Values from experiment

Na (P63/mmc, α (hcp, Mg type), phase stable below 36 K) was studied experimentally, and its unit cell equals a = 3.77 Å, c = 6.15 Å.

As measured, CuSbS2 (orthorhombic) is found to have a unit cell of a = 6.01 Å, b = 14.46 Å, c = 3.78 Å.